{"formula": "La0.97Ce0.03FeO3 (powder, 298 K)", "source": "lab-measured", "unit cell": "a = 5.562 Å, b = 7.854 Å, c = 5.551 Å"}
{"formula": "Cu2CoSiSe4 (orthorhombic)", "source": "lab-measured", "unit cell": "a = 5.568 Å, b = 5.501 Å, c = 5.398 Å"}
{"formula": "PrAu0.3Ga3.7 (I4/mmm, BaAl4 type)", "source": "lab-measured", "unit cell": "a = 4.334 Å, c = 10.096 Å"}
{"formula": "Ca(Dy0.5Nb0.5)O3 (perovskite, monoclinic)", "source": "lab-measured", "unit cell": "a = 4.03 Å, b = 4.03 Å, c = 4.03 Å"}
{"formula": "CuAl2 (I4/mcm, C16)", "source": "lab-measured", "unit cell": "a = 6.05 Å"}
{"formula": "Y3Co (Fe3C type)", "source": "lab-measured", "unit cell": "a = 7.026 Å, b = 9.454 Å, c = 6.29 Å"}
{"formula": "NH4Cl (Pm-3m, CsCl type, 299 K)", "source": "lab-measured", "unit cell": "a = 3.876 Å"}
{"formula": "EuGe (CrB type)", "source": "lab-measured", "unit cell": "a = 4.72 Å"}
{"formula": "Fe2(SO4)3(H2O)10 (quenstedtite)", "source": "lab-measured", "unit cell": "a = 6.15 Å, b = 23.77 Å, c = 6.56 Å"}
{"formula": "Mn7SiO12 (I41/acd, braunite)", "source": "lab-measured", "unit cell": "a = 9.371 Å, c = 18.847 Å"}
{"formula": "Nb2O5 (H, α-monoclinic)", "source": "lab-measured", "unit cell": "a = 21.2 Å"}
{"formula": "Mg2TiO4 (Fd-3m, powder, qandilite, 923 K)", "source": "lab-measured", "unit cell": "a = 8.494 Å"}
{"formula": "Ti2AlNb (O, orthorhombic, approximate stoichiometry)", "source": "lab-measured", "unit cell": "b = 9.86 Å"}
{"formula": "Ni3Al (melt-spun ribbon, boron-free, approximate value)", "source": "lab-measured", "unit cell": "a = 3.57 Å"}
{"formula": "InYb (Pm-3m, CsCl type, 298 K)", "source": "lab-measured", "unit cell": "a = 3.814 Å"}
{"formula": "ZrC0.16N0.65 (Fm-3m, polycrystal, NaCl type)", "source": "lab-measured", "unit cell": "a = 4.596 Å"}
{"formula": "Ca2.71Mg0.29(PO4)2 (R3c, β)", "source": "lab-measured", "unit cell": "a = 10.337 Å, c = 37.068 Å"}
{"formula": "SiO2 (P6222, β-quartz)", "source": "lab-measured", "unit cell": "a = 5.01 Å, c = 5.47 Å"}
{"formula": "Cu3AsS4 (enargite, orthorhombic)", "source": "lab-measured", "unit cell": "a = 6.46 Å, b = 7.43 Å, c = 6.18 Å"}
{"formula": "LaNi5 (P6/mmm, CaCu5 type, 298 K)", "source": "lab-measured", "unit cell": "a = 5.017 Å, c = 3.977 Å"}
{"formula": "CuIn(Se0.75S0.25)2", "source": "lab-measured", "unit cell": "a = 5.71 Å, c = 11.43 Å"}
{"formula": "CaPd2P2 (I4/mmm, powder, ThCr2Si2 type)", "source": "lab-measured", "unit cell": "c = 9.656 Å"}
{"formula": "Cs2AmO2Cl4 (cubic)", "source": "lab-measured", "unit cell": "a = 15.1 Å"}
{"formula": "CsSc(B2P3O11(OH)3) (orthorhombic)", "source": "lab-measured", "unit cell": "a = 13.064 Å"}
{"formula": "Cu2Mg2(PO4)2(OH)2(H2O)5 (nissonite)", "source": "lab-measured", "unit cell": "a = 22.58 Å, b = 5.027 Å, c = 10.514 Å"}
{"formula": "Rb(VO)Al(PO4)2(H2O)", "source": "lab-measured", "unit cell": "a = 7.88 Å, b = 8.063 Å, c = 14.062 Å"}
{"formula": "EuCl2 (powder, PbCl2 type, Pbnm setting, 298 K)", "source": "lab-measured", "unit cell": "c = 4.505 Å"}
{"formula": "Mn5Si3 (P63/mcm, D8_8)", "source": "lab-measured", "unit cell": "a = 6.91 Å, c = 4.81 Å"}
{"formula": "Br (orthorhombic)", "source": "lab-measured", "unit cell": "a = 6.67 Å, b = 8.72 Å, c = 4.48 Å"}
{"formula": "NiTe2 (P-3m1, melonite)", "source": "lab-measured", "unit cell": "a = 3.842 Å, c = 5.266 Å"}
{"formula": "Cr3S4 (brezinaite)", "source": "lab-measured", "unit cell": "a = 5.973 Å, b = 3.432 Å, c = 11.361 Å"}
{"formula": "CdBiS2Br (monoclinic)", "source": "lab-measured", "unit cell": "a = 12.977 Å, b = 4.012 Å, c = 9.584 Å"}